{"formula": "Si (acceptor, not determined very accurately, for Co)", "source": "measured", "defect level below the conduction band [eV]": 0.53}
{"formula": "Si (-/0 transition, 3 MeV proton irradiated, for divacancy)", "source": "measured", "defect level below the conduction band [eV]": 0.41}
{"formula": "GaP (isoelectronic trap, N on P site, for N)", "source": "measured", "defect level below the conduction band [eV]": 0.008}
{"formula": "Si (nitrogen-related deep level, before annealing, for N)", "source": "measured", "defect level below the conduction band [eV]": 0.57}
{"formula": "Ca3Si2O7 (2+ ground state, optical photoionization threshold, approximate, for Eu)", "source": "measured", "defect level below the conduction band [eV]": 2.9}
{"formula": "GaAs (from 0 K level and linear temperature shift, for Cr, 300 K)", "source": "measured", "defect level below the conduction band [eV]": 0.57}
{"formula": "Si (acceptor level of interstitial boron, negative-U, for B interstitial)", "source": "measured", "defect level below the conduction band [eV]": 0.45}
{"formula": "Si (deeper divacancy level, As-implanted n-type, for divacancy)", "source": "measured", "defect level below the conduction band [eV]": 0.42}
{"formula": "GaAs (donor, approximate value, for Ge)", "source": "measured", "defect level below the conduction band [eV]": 0.006}
{"formula": "Si (-/0 transition, emission activation energy, for antimony-vacancy pair)", "source": "measured", "defect level below the conduction band [eV]": 0.44}
{"formula": "SiC (film, 4H, EH6/EH7 centre (two close levels), n-type, electron irradiated, for carbon vacancy)", "source": "measured", "defect level below the conduction band [eV]": 1.65}
{"formula": "Si (donor, negative-U, for oxygen-hydrogen (OH) complex)", "source": "measured", "defect level below the conduction band [eV]": 0.17}